Reported measurements

- NbC0.965 (ceramic, powder sintered at 3000 C, 300 K): resistivity (measured) 41.3 μΩ cm
- TiSi2 (Cmcm, C49): resistivity (measured) 123 μΩ cm
- CoSi2 (film, approximate lowest value, solid-state reaction film): resistivity (measured) 15 μΩ cm
- Re (ideal, residual resistivity subtracted, 160 K): resistivity (measured) 8.4 μΩ cm